ZnSe by measurement -> electron mobility 400 cm²/(V s)
ZnO (film, 8.6e+20 carriers per cm³, Ga-doped, 3 wt% Ga2O3, arc-discharge evaporated) by measurement -> electron mobility 27 cm²/(V s)
SiC (P63mc, 4H, light doping, 1e14 cm-3, along c, 298 K) by measurement -> electron mobility 1000 cm²/(V s)
InP (5.5e+16 carriers per cm³, n-type, 293 K) by measurement -> electron mobility 3070 cm²/(V s)
ZnSiAs2 (I-42d, 1e+09 carriers per cm³, n-type, non-stoichiometric, 298 K) by measurement -> electron mobility 40 cm²/(V s)
PbTe (altaite) by measurement -> electron mobility 2100 cm²/(V s)
PbSe (298 K) by measurement -> electron mobility 600 cm²/(V s)
InSb (intrinsic, 77 K) by measurement -> electron mobility 700000 cm²/(V s)
HgTe (298 K) by measurement -> electron mobility 24000 cm²/(V s)
GaN (film, 8e+17 carriers per cm³, undoped, n-type, before hydrogen plasma treatment) by measurement -> electron mobility 250 cm²/(V s)
Ga0.47In0.53As (film, 2e+14 carriers per cm³, nominally undoped n-type MOCVD epilayer on InP, nearly lattice-matched, Hall, 77 K) by measurement -> electron mobility 130000 cm²/(V s)
Si (intrinsic, 298 K) by measurement -> electron mobility 1420 cm²/(V s)
PbSe (Fm-3m, rock salt, 300 K) by measurement -> electron mobility 1050 cm²/(V s)
InSb (intrinsic, impurity concentration below 1e16 cm-3, 298 K) by measurement -> electron mobility 78000 cm²/(V s)
GaAs0.967Sb0.033 (film, 1.1e+16 carriers per cm³, vapour-grown epitaxial film, 300 K) by measurement -> electron mobility 5370 cm²/(V s)
Ga2O3 (C2/m, film, β, Sn-doped polycrystalline thin film, Hall) by measurement -> electron mobility 0.44 cm²/(V s)
PbSe (film, 7e+17 carriers per cm³, n-type evaporated polycrystalline film, 0.3 um thick, 298 K) by measurement -> electron mobility 1000 cm²/(V s)
InAs (highest experimental value, Hall, 300 K) by measurement -> electron mobility 22600 cm²/(V s)
GaAs (F-43m, zincblende, n-type, approximate) by measurement -> electron mobility 8500 cm²/(V s)
GaAs (crystalline, approximate value, 298 K) by measurement -> electron mobility 9000 cm²/(V s)
C (Fd-3m, film, diamond, n-type, homoepitaxial {111} film, P concentration 7e16 cm-3, Hall, 298 K) by measurement -> electron mobility 660 cm²/(V s)
In2O3 (maximum, melt-grown bulk, Hall, 298 K) by measurement -> electron mobility 200 cm²/(V s)
Ga2O3 (C2/m, 2.2e+18 carriers per cm³, β, n-type, Sn-doped, Hall) by measurement -> electron mobility 72 cm²/(V s)
Ga0.2Al0.8As (film, MBE, Si-doped 1e18 cm-3, approximate value, Hall, 298 K) by measurement -> electron mobility 15 cm²/(V s)
CdSe (P63mc, 1.7e+18 carriers per cm³, wurtzite, n-type, Hall) by measurement -> electron mobility 558 cm²/(V s)
InN (film, 4.8e+20 carriers per cm³, n-type, magnetron sputtered on sapphire) by measurement -> electron mobility 38 cm²/(V s)
BP (F-43m, zincblende) by measurement -> electron mobility 120 cm²/(V s)
ScN (film, 2.7e+20 carriers per cm³, n-type, polycrystalline layer, Hall) by measurement -> electron mobility 8 cm²/(V s)
KCl (77 K) by measurement -> electron mobility 100 cm²/(V s)
AlSb (impurity concentration 1e16 cm-3, 300 K) by measurement -> electron mobility 80 cm²/(V s)
InP (n-type, doped, 295 K) by measurement -> electron mobility 4200 cm²/(V s)
InP (film, 2.8e+14 carriers per cm³, n-type epitaxial layer, not intentionally doped, Hall, 77 K) by measurement -> electron mobility 44000 cm²/(V s)